{"formula": "Ru (heading says room temperature, text says near 0 C)", "source": "measured", "resistivity [μΩ cm]": 7.64}